By experiment, one obtains for SiC (CVD, 99.9995% pure) a density of 3.21 g/cm³.
By experiment, one obtains for Yb (P63/mmc, hcp, 296 K) a density of 6.901 g/cm³.
Measurements on Ba(Co0.5Re0.5)O3 (perovskite-type) yield a density of 7.734 g/cm³.
By experiment, one obtains for Ca10.5(SiO4)2(PO4)3(SO4)F2 (hexagonal) a density of 3.2 g/cm³.